Experimental results

formula	Schottky barrier for electrons (lab-measured) [eV]
GaP (n-type, with Mg)	1.09
CdTe ((110) face, laterally homogeneous contact, extrapolated to ideality factor 1, with Pd)	0.69
ZnO (with Pd)	0.6
Si ((111) face, 2 Å V deposited at room temperature on sputter-cleaned (7x7) surface, with V)	0.67
CdTe (vacuum-cleaved surface, with Au, 298 K)	0.71
Ge (n-type, with Co, 300 K)	0.5
Ge (n-type; average where reported values spread, with Au, 300 K)	0.59
Si (n-type, with TiSi2)	0.61
GaAs (n-type, vacuum-cleaved surface, with Al, 300 K)	0.8
CdP2 (3.6e+17 carriers per cm³, n-type, electrochemically deposited metal, cleaved surface, with In)	0.66
GaAs ((110) face, n-type, cleaved in situ, with Sn)	0.77
ZnSe (n-type, with Pb, 300 K)	1.16
GaAs (n-type, NH4OH:H2O2:H2O etched (residual oxide 8-10 A), contact annealed at 350 C, with Cr)	0.77
SiC (P63mc, 4H, approximate, annealed at 550 C, with Ni, 300 to 673 K)	1.5
GaN (approximate value, with PtSi)	0.8
GaAs ((110) face, n-type, clean surface, with Be)	0.81